In the laboratory, Zr (atomisation enthalpy at 25 C, 298 K) shows a cohesive energy of 608.8 kJ/mol. According to lab measurements, Zn (enthalpy of atomisation at 298 K, not 0 K, 298 K) has a cohesive energy of 130.4 kJ/mol. In the laboratory, S (rhombic, standard enthalpy of atomisation) shows a cohesive energy of 277 kJ/mol. According to lab measurements, WO3 (enthalpy of atomisation at 298.15 K, 298.15 K) has a cohesive energy of 2439.8 kJ/mol. According to lab measurements, Mo (atomisation enthalpy at 25 C, 298 K) has a cohesive energy of 658.1 kJ/mol. According to lab measurements, Sn (white, sublimation enthalpy to atomic gas at 298 K, 298 K) has a cohesive energy of 301 kJ/mol. In the laboratory, U (enthalpy of atomisation) shows a cohesive energy of 536 kJ/mol. In the laboratory, HgTe shows a cohesive energy of 295 kJ/mol.